Measured properties

Q: What magnetic order has been measured for DyB2C2 (LaB2C2 type, canted with spontaneous magnetisation, coexisting with antiferroquadrupolar order)?
A: antiferromagnetic.

Q: What magnetic order has been measured for CuFeO2 (delafossite, collinear four-sublattice, below 11 K)?
A: antiferromagnetic.

Task: give the experimental result for NdCo2Ge2.
Answer: magnetic order antiferromagnetic

Q: What magnetic order has been measured for FeF3 (rhombohedral, canted, weak ferromagnet)?
A: antiferromagnetic.

Task: give the experimental result for Ca0.83CuO2 (infinite-chain, edge-sharing CuO4).
Answer: magnetic order antiferromagnetic

Q: What magnetic order has been measured for Fe2VSi?
A: antiferromagnetic.

Task: give the experimental result for BiFeO3 (R3c, rhombohedrally distorted perovskite, G-type, cycloidal modulation with 62 nm period).
Answer: magnetic order antiferromagnetic

Q: What magnetic order has been measured for FeCl2 (R-3m, A-type)?
A: antiferromagnetic.

Task: give the experimental result for RbFe(MoO4)2 (120 degree in-plane order, incommensurate between layers).
Answer: magnetic order antiferromagnetic

Task: give the experimental result for MnF2 (body-centred tetragonal).
Answer: magnetic order antiferromagnetic

Task: give the experimental result for UIr2Ge2 (P4/nmm, high-temperature, CaBe2Ge2 type).
Answer: magnetic order antiferromagnetic

Task: give the experimental result for RbNiF3 (hexagonal).
Answer: magnetic order ferrimagnetic

Q: What magnetic order has been measured for MnFeF5(H2O)2 (3D frustrated, 1.5 K)?
A: ferrimagnetic.

Q: What magnetic order has been measured for NiCO3 (canted, weak ferromagnet)?
A: antiferromagnetic.

Q: What magnetic order has been measured for CrBr3 (BiI3 type)?
A: ferromagnetic.

Q: What magnetic order has been measured for SmCu2Si2 (I4/mmm, ThCr2Si2 type)?
A: antiferromagnetic.

Task: give the experimental result for CsCoCl3(H2O)2 (Pcca, canted).
Answer: magnetic order antiferromagnetic

Q: What magnetic order has been measured for UCoGe (coexists with superconductivity)?
A: ferromagnetic.

Task: give the experimental result for USSe (Pnma, PbCl2 type).
Answer: magnetic order ferromagnetic

Task: give the experimental result for VBr2 (P-3m1, CdI2 type, three-sublattice).
Answer: magnetic order antiferromagnetic

Q: What magnetic order has been measured for Fe3P (crystalline)?
A: ferromagnetic.

Task: give the experimental result for Mn3Sn (hexagonal, noncollinear).
Answer: magnetic order antiferromagnetic

Q: What magnetic order has been measured for CsNiCl3 (hexagonal ABX3, quasi-one-dimensional, three-dimensional order below 4.85 K)?
A: antiferromagnetic.

Task: give the experimental result for Gd0.41Cu0.59 (amorphous, film, 4.2 K).
Answer: magnetic order ferromagnetic

Q: What magnetic order has been measured for Ba2Cu3O4Cl2 (I4/mmm, with small spontaneous magnetisation in basal plane)?
A: antiferromagnetic.

Q: What magnetic order has been measured for GdCo2Ge2?
A: antiferromagnetic.

Task: give the experimental result for CaMnO3 (G-type, insulator).
Answer: magnetic order antiferromagnetic

Q: What magnetic order has been measured for RbFeBr3?
A: antiferromagnetic.

Task: give the experimental result for K2Co0.55Fe0.45F4.
Answer: magnetic order antiferromagnetic

Task: give the experimental result for La0.6Sr0.4MnO3 (film, tetragonal perovskite, epitaxial film on SrTiO3 (001)).
Answer: magnetic order ferromagnetic

Task: give the experimental result for UCo5.3.
Answer: magnetic order ferromagnetic

Task: give the experimental result for Fe2O3 (R-3c, haematite (α), with superimposed weak parasitic ferromagnetism).
Answer: magnetic order antiferromagnetic